Values from experiment

According to lab measurements, Ag3SbS3 (pyrargyrite, 298 K) has a density of 5.8 g/cm³.

In the laboratory, Tb (P63/mmc, hcp) shows a density of 8.3 g/cm³.